CoBi is a metallic conductor, and has no bandgap. What is the bandgap of UCoSn? It has none, as it is a metal.